Measured properties

| composition | linear thermal expansion coefficient [10⁻⁶/K], experimental |
|---|---|
| UO2 (Fm-3m, fluorite, 1073 to 1523 K) | 12.6 |
| RbNaCaTh(Si8O20) (tetragonal, along a, 1173 K) | 9.6 |
| Fe (1173 K) | 15 |
| Y (hcp) | 10.8 |
| LaS (300 to 673 K) | 9.8 |
| (ZrO)2P2O7 | 1.7 |
| Al2O3 (nominal average) | 8 |
| ZrSiO4 (I41/amd, ceramic, zircon, mean up to about 1400 C) | 4.5 |